Values from experiment

Experiment gives MgF2 (high-frequency electronic limit, n infinity, along c) a refractive index of 1.4.